{"formula": "Na5P3O10", "source": "measured", "standard entropy [J/(mol K)]": 381.79}
{"formula": "CdCO3 (298 K)", "source": "measured", "standard entropy [J/(mol K)]": 105}
{"formula": "TiO2 (298 K)", "source": "measured", "standard entropy [J/(mol K)]": 49.9}
{"formula": "Mo3Si (298 K)", "source": "measured", "standard entropy [J/(mol K)]": 106.5}
{"formula": "PbO2 (tetragonal, 298 K)", "source": "measured", "standard entropy [J/(mol K)]": 68.6}
{"formula": "CaAl2Si4O12(H2O)6 (chabazite, 298 K)", "source": "measured", "standard entropy [J/(mol K)]": 581}
{"formula": "UO2(NO3)2(H2O)6 (orthorhombic, 298 K)", "source": "measured", "standard entropy [J/(mol K)]": 505}
{"formula": "AlF3 (298 K)", "source": "measured", "standard entropy [J/(mol K)]": 66}
{"formula": "CdTiO3 (298 K)", "source": "measured", "standard entropy [J/(mol K)]": 105.02}
{"formula": "Zr (298 K)", "source": "measured", "standard entropy [J/(mol K)]": 39}
{"formula": "PbMoO4 (tetragonal)", "source": "measured", "standard entropy [J/(mol K)]": 166}
{"formula": "CaCO3 (calcite, 298.15 K)", "source": "measured", "standard entropy [J/(mol K)]": 91.78}